Values from experiment

- ZrSiO4 (298 K): heat capacity (experimental) 23.41 cal/(mol K)
- MgCO3 (298 K): heat capacity (experimental) 18.055 cal/(mol K)
- SiC (mean value over a temperature interval, 298 K): heat capacity (experimental) 6.53 cal/(mol K)
- CaMg(CO3)2 (mean over range, 299 to 372 K): heat capacity (experimental) 40.1 cal/(mol K)
- PbTe (298 K): heat capacity (experimental) 12.08 cal/(mol K)
- Eu2O3 (cubic, 298 K): heat capacity (experimental) 29.6 cal/(mol K)
- Fe3O4 (magnetite, 298 K): heat capacity (experimental) 35.19 cal/(mol K)
- NiSi (293 K): heat capacity (experimental) 10.9 cal/(mol K)
- CuSiO3(H2O) (293 to 323 K): heat capacity (experimental) 29 cal/(mol K)
- Bi2S3 (298 K): heat capacity (experimental) 29.2 cal/(mol K)
- Te (A8, 289 K): heat capacity (experimental) 6.16 cal/(mol K)
- NaCl (300 K): heat capacity (experimental) 12.05 cal/(mol K)
- NiSe2 (298 K): heat capacity (experimental) 18.04 cal/(mol K)
- PbF2 (α, 298 K): heat capacity (experimental) 17.27 cal/(mol K)
- BeSO4 (α, 298 K): heat capacity (experimental) 20.84 cal/(mol K)
- Yb (fcc, 298 K): heat capacity (experimental) 6.39 cal/(mol K)
- Yb2O3 (298.15 K): heat capacity (experimental) 27.57 cal/(mol K)
- MnSO4 (293 to 373 K): heat capacity (experimental) 27.5 cal/(mol K)
- MnF2 (298.15 K): heat capacity (experimental) 15.96 cal/(mol K)
- Sc (P63/mmc, hcp, 298.15 K): heat capacity (experimental) 6.16 cal/(mol K)
- Al2O3 (298 K): heat capacity (experimental) 18.96 cal/(mol K)
- SiC (F-43m, β, 298 K): heat capacity (experimental) 6.42 cal/(mol K)
- NiSO4(H2O)6 (298 K): heat capacity (experimental) 78.36 cal/(mol K)
- Ce2(MoO4)3 (constant value given for the temperature range, 273 to 297 K): heat capacity (experimental) 96 cal/(mol K)
- PbBr2 (298 K): heat capacity (experimental) 18.97 cal/(mol K)
- Cr5Si3 (298 K): heat capacity (experimental) 44.108 cal/(mol K)
- Eu2(SO4)3(H2O)8 (298 K): heat capacity (experimental) 146 cal/(mol K)
- BaSO4 (298 K): heat capacity (experimental) 24.3 cal/(mol K)
- CoCl2 (298 K): heat capacity (experimental) 18.762 cal/(mol K)
- KBr (298 K): heat capacity (experimental) 12.3 cal/(mol K)
- Ni4W (298 K): heat capacity (experimental) 29 cal/(mol K)
- AuCu (298.15 K): heat capacity (experimental) 11.9 cal/(mol K)